Values from experiment

## Fe3C (approximate value)
Measured results
Vickers hardness: 800 kgf/mm²

## Rh0.322Pt0.678 (HV 5)
Measured results
Vickers hardness: 123 kgf/mm²